Experimental results

MoO3 (298 K) was studied experimentally, and its formation enthalpy equals -744.6 kJ/mol.
Pb2SiO4 was studied experimentally, and its formation enthalpy equals -1376.5 kJ/mol.
As measured, Ag3SbS3 (298 K) is found to have a formation enthalpy of -141 kJ/mol.
SrSO4 (Pnma, celestine, 298 K) was studied experimentally, and its formation enthalpy equals -1444 kJ/mol.
Ca(NO3)2(H2O)4 (sII, 298.15 K) was studied experimentally, and its formation enthalpy equals -2131.2 kJ/mol.
MgSO4(H2O) (C2/c, kieserite, 298 K) was studied experimentally, and its formation enthalpy equals -1602.1 kJ/mol.
MgCO3 (R-3c, magnesite, 298 K) was studied experimentally, and its formation enthalpy equals -1106 kJ/mol.
Ba3N2 (298 K) was studied experimentally, and its formation enthalpy equals -379.1 kJ/mol.
As measured, CoCl2 (298 K) is found to have a formation enthalpy of -325.4 kJ/mol.
Al2Te3 (defect wurtzite, 298 K) was studied experimentally, and its formation enthalpy equals -326 kJ/mol.
BiF3 (cubic, 298 K) was studied experimentally, and its formation enthalpy equals -910.4 kJ/mol.
Fe3C (298 K) was studied experimentally, and its formation enthalpy equals 21 kJ/mol.